Measured properties

Al2O3 (R-3c, corundum, synthetic, indenter axis perpendicular to crystal main axis, load 0.98 N, in the basal plane) | experimental | microindentation hardness 21.575 GPa